BaHf0.5Ti0.5O3 (Pm-3m, film, cubic perovskite, with TiN) was studied experimentally, and its Schottky barrier for electrons equals 0.6 eV.

As measured, SiC (3C, n-type, with Ti) is found to have a Schottky barrier for electrons of 0.4 eV.

As measured, Si (n-type, with Pd2Si) is found to have a Schottky barrier for electrons of 0.76 eV.

Ge (vacuum-cleaved surface, with Au, 77 K) was studied experimentally, and its Schottky barrier for electrons equals 0.5 eV.

Si (n-type, with Pd) was studied experimentally, and its Schottky barrier for electrons equals 0.72 eV.

As measured, GaN (n-type, chemically cleaned, air-exposed, with Cr) is found to have a Schottky barrier for electrons of 0.53 eV.

GaP (n-type, extrapolated to 0 K, with Cr) was studied experimentally, and its Schottky barrier for electrons equals 1.235 eV.

As measured, GaAs (n-type, with In, 300 K) is found to have a Schottky barrier for electrons of 0.83 eV.

As measured, Al0.25Ga0.75As (film, epitaxial Al, slightly curved Schottky-Mott plot, DX centres present, with Al, 300 K) is found to have a Schottky barrier for electrons of 1.02 eV.

CeO2 (film, from 400-500 K data, MOS capacitor on p-Si, with Al) was studied experimentally, and its Schottky barrier for electrons equals 0.62 eV.

Si ((111) face, n-type, vacuum-cleaved surface, with Pb) was studied experimentally, and its Schottky barrier for electrons equals 0.79 eV.

As measured, Si ((111) face, epitaxial tetragonal alpha-FeSi2, ideality factor 1.3, with FeSi2) is found to have a Schottky barrier for electrons of 0.84 eV.

As measured, SiO2 (amorphous, film, photoelectric threshold, metal into oxide, with Ag, 300 K) is found to have a Schottky barrier for electrons of 3.7 eV.

As measured, GaAs ((110) face, n-type, metal deposited as atoms at 60 K, Fermi level below CBM, with Ag, 60 K) is found to have a Schottky barrier for electrons of 0.89 eV.

GaAs ((100) face, zero-bias barrier, ideality factor 1.09, sulphur-passivated GaAs surface, with Ag, 298 K) was studied experimentally, and its Schottky barrier for electrons equals 0.59 eV.

As measured, GaAs (n-type, with TiN) is found to have a Schottky barrier for electrons of 0.83 eV.

As measured, SiO2 (amorphous, film, metal Fermi level to oxide conduction band edge, with Au) is found to have a Schottky barrier for electrons of 4.1 eV.

Ge (n-type, highest reported value, with Fe, 300 K) was studied experimentally, and its Schottky barrier for electrons equals 0.42 eV.

As measured, ZrO2 (film, ALD film on (100) Si, with Mg) is found to have a Schottky barrier for electrons of 2.6 eV.

As measured, Si ((111) face, n-type, effective barrier height, with ErSi2, 298 K) is found to have a Schottky barrier for electrons of 0.25 eV.

Si (lightly doped n-type, with C) was studied experimentally, and its Schottky barrier for electrons equals 0.55 eV.

As measured, GaN (n-type, with Au) is found to have a Schottky barrier for electrons of 0.88 eV.

SiC (6H, n-type, C face, with Ag, 300 K) was studied experimentally, and its Schottky barrier for electrons equals 1.1 eV.

As measured, Si ((100) face, n-type, polycrystalline NiSi2, with NiSi2) is found to have a Schottky barrier for electrons of 0.67 eV.